Laboratory data

When CrN (film, arc ion plated coating, Poisson's ratio 0.25 assumed) is measured, the Young's modulus is 330 GPa.
When SiC (ceramic, sintered) is measured, the Young's modulus is 390 GPa.
When Al (773 K) is measured, the Young's modulus is 49 GPa.
Researchers measured C (Fd-3m, diamond, in the (111) plane) and found that its Young's modulus is 1165 GPa.